Values from experiment

CsCl (α, 299.38 K) | experimental | heat capacity 52 J/(mol K)
UO2 (298 K) | experimental | heat capacity 62 J/(mol K)
Au (typical value, moderate temperatures) | experimental | heat capacity 25 J/(mol K)
Na2SiO3 (298 K) | experimental | heat capacity 112 J/(mol K)